## PdSb (sudburyite)
Measured results
density: 9.37 g/cm³

## Fe2(MoO4)3(H2O)8 (ferrimolybdite)
Measured results
density: 2.99 g/cm³

## HgSe (F-43m, ZnS type)
Measured results
density: 8.266 g/cm³

## VN (Fm-3m, B1 rock-salt, directly measured, not X-ray)
Measured results
density: 6.04 g/cm³

## SnS2
Measured results
density: 4.51 g/cm³

## NaBi
Measured results
density: 6.65 g/cm³

## CaHAsO4(H2O) (haidingerite)
Measured results
density: 2.95 g/cm³

## GaAs (solid at melting point, 1511 K)
Measured results
density: 5.2 g/cm³

## Ca6Al2(OH)12(SO4)3(H2O)26 (P31c, ettringite)
Measured results
density: 1.77 g/cm³

## Dy (given as specific gravity)
Measured results
density: 8.56 g/cm³

## CaMg2Cl6(H2O)12 (tachyhydrite)
Measured results
density: 1.7 g/cm³

## CaF2 (Eu-doped)
Measured results
density: 3.19 g/cm³

## Cs (bcc, 293 K)
Measured results
density: 1.903 g/cm³

## Mn3(B(OH)4)(PO4)(OH)2 (Pnma, seamanite, measured specific gravity)
Measured results
density: 3.08 g/cm³

## Ba3(AsO4)2 (R-3m, trigonal)
Measured results
density: 5.612 g/cm³

## AgCl (chlorargyrite, from specific gravity)
Measured results
density: 5.55 g/cm³

## NaAlH4 (X-ray density, tetragonal)
Measured results
density: 1.27 g/cm³

## Ni0.938V0.062 (polycrystal, 293 K)
Measured results
density: 8.8 g/cm³

## Na10.90Ca2.10Al3Sb8 (orthorhombic, calculated from X-ray cell, 200 K)
Measured results
density: 3.46 g/cm³

## Mn (cubic, marked variable, 298 K)
Measured results
density: 7.42 g/cm³

## NbC (Fm-3m, B1, X-ray density)
Measured results
density: 7.798 g/cm³

## Ge (α)
Measured results
density: 5.32 g/cm³

## HF (solid, 176 K)
Measured results
density: 1.658 g/cm³

## Cu3Ga5Se9
Measured results
density: 5.33 g/cm³